Experimental results

Tl0.30WO3 (hexagonal) was studied experimentally, and its superconducting temperature equals 2.1 K.
As measured, Ta7Pt3 is found to have a superconducting temperature of 1.5 K.
Y0.75Ca0.25Ba2Cu2.85Ni0.15O7 (ceramic, nominal composition, oxygen content 7-delta) was studied experimentally, and its superconducting temperature equals 75.5 K.
As measured, Tl2Ba2CuO6 is found to have a superconducting temperature of 95 K.
As measured, Sr2RuO4 (zero field) is found to have a superconducting temperature of 1.5 K.
As measured, Bi2Sr2Ca2Cu3O10 (2223) is found to have a superconducting temperature of 107 K.
As measured, WO2.9 (polycrystal, filamentary, non-percolating; diamagnetic onset only, no resistive transition seen) is found to have a superconducting temperature of 80 K.
As measured, Al (zero magnetic field) is found to have a superconducting temperature of 1.18 K.